compound	optical gap (lab-measured) [eV]
SnNb2O6 (powder, diffuse reflectance)	2.3
CdGa2S4 (interpreted as indirect; reports disagree, absorption, 298 K)	3.05
BaTaO2N (Pm-3m, powder, cubic perovskite, UV-vis diffuse reflectance, 298 K)	1.86
BaO (approximate optical threshold, optical absorption, 298 K)	4.2
LaTaON2 (powder, diffuse reflectance onset)	2.0
Cr2O3 (film, spray pyrolysis on glass at 500 C, optical absorption and transmission)	3.4
K0.95Na0.05Ta0.58Nb0.42O3 (direct allowed extrapolation, optical absorption, 298 K)	3.2
DyMn2O5 (polycrystal, approximate, linear extrapolation of optical conductivity onset, infrared reflectivity, 298 K)	1.78
SnO2 (film, undoped, spray pyrolysis, optical absorption)	4.0
Ag2In2SiSe6 (200 K)	1.72
As3Se2 (amorphous, film, unimplanted, optical absorption)	1.85
KP15 (amorphous, film, substrate temperature below 510 K, optical transmission)	1.9